Experimental results

[lab-measured] NpBe13 (Fm-3c, NaZn13 type, one of two Curie-Weiss regions, break at 70 K, for Np): effective paramagnetic moment = 2.35 μB
[lab-measured] UGa2 (hexagonal, simple Curie-Weiss fit, for U, along a): effective paramagnetic moment = 3 μB
[lab-measured] CePt4Ge12 (Im-3, filled skutterudite, Curie-Weiss fit above 200 K, for Ce): effective paramagnetic moment = 2.58 μB
[lab-measured] Eu (paramagnetic state, for Eu, 298 K): effective paramagnetic moment = 8.48 μB
[lab-measured] Cr5S6 (ordered NiAs type, for Cr): effective paramagnetic moment = 4.8 μB
[lab-measured] Gd2Cl3 (for Gd): effective paramagnetic moment = 7.89 μB
[lab-measured] Co0.8Ni0.2As3 (skutterudite, per Ni atom, for Ni): effective paramagnetic moment = 0.8 μB
[lab-measured] K3Cr(CN)6 (from magnetic susceptibility of the solid, for Cr): effective paramagnetic moment = 3.72 μB
[lab-measured] Y(Co0.81Al0.19)2 (for Co): effective paramagnetic moment = 2.04 μB
[lab-measured] GdNi2 (for Gd): effective paramagnetic moment = 7.82 μB
[lab-measured] Cs2VCl6 (Curie-Weiss fit to susceptibility, for V): effective paramagnetic moment = 1.83 μB
[lab-measured] U2N3 (β, for U): effective paramagnetic moment = 1.84 μB